Experimental results

Task: give the experimental result for K2SO4 (at 589 nm, least principal value).
Answer: refractive index 1.4935

Task: give the experimental result for C (Fd-3m, at 547 nm, diamond, synthetic, cubo-octahedral crystals, mean value).
Answer: refractive index 2.4243

Task: give the experimental result for Pb2Al4(CO3)4(OH)8(H2O)3 (Pmma, at 589 nm, dundasite, least principal value).
Answer: refractive index 1.602

Task: give the experimental result for SiO2 (at 400 nm, alpha-quartz, in the basal plane, 298 K).
Answer: refractive index 1.557

Task: give the experimental result for BaCe(CO3)2F (at 589 nm, huanghoite, natural mineral, Ce about half of the rare earths, along c).
Answer: refractive index 1.588

Task: give the experimental result for (NH4)3H(SO4)2 (at 589 nm, letovicite, greatest principal value).
Answer: refractive index 1.525

Q: What refractive index has been measured for HNaNH4PO4(H2O)4 (at 589 nm, least principal value)?
A: 1.439.

Task: give the experimental result for BaF2 (mid-infrared).
Answer: refractive index 1.4

Q: What refractive index has been measured for K2Cr2O7 (at 589 nm, lopezite, middle principal value)?
A: 1.738.

Q: What refractive index has been measured for CaO (at 589 nm, cubic, 298 K)?
A: 1.838.

Q: What refractive index has been measured for S (at 535 nm, orthorhombic, least principal value, 293 K)?
A: 1.9764.

Task: give the experimental result for PbCl2 (at 589 nm, cotunnite, natural mineral).
Answer: refractive index 2.217

Task: give the experimental result for Mg0.4Fe1.6SiO4 (Pnma, at 589 nm, olivine, middle principal value).
Answer: refractive index 1.82

Task: give the experimental result for CaCO3 (R-3c, calcite, extraordinary ray, along c).
Answer: refractive index 1.4864

Task: give the experimental result for Pb4CuSO4(OH)8 (at 589 nm, elyite, middle principal value).
Answer: refractive index 1.993

Q: What refractive index has been measured for MgF2 (at 92 nm)?
A: 1.03.

Task: give the experimental result for SiC (P63mc, at 336 nm, 6H).
Answer: refractive index 2.868

Task: give the experimental result for Sb (film, at 282 nm, evaporated).
Answer: refractive index 0.4602

Q: What refractive index has been measured for ZrSiO4 (at 589 nm, zircon, high zircon, natural gem, greatest principal value)?
A: 2.01.

Task: give the experimental result for Ge33As12Se55 (amorphous, at 3000 nm).
Answer: refractive index 2.5173

Q: What refractive index has been measured for Ca5(AsO4)3Cl (P63/m, at 589 nm, turneaureite, natural mineral with minor Mn, P, F, in the basal plane)?
A: 1.708.

Task: give the experimental result for Ca2B5O9(OH)(H2O) (P-1, at 589 nm, tyretskite, greatest principal value).
Answer: refractive index 1.67

Task: give the experimental result for Nb (at 633 nm).
Answer: refractive index 2.27

Q: What refractive index has been measured for BeMg3Al8O16 (at 589 nm, taaffeite, greatest principal value)?
A: 1.722.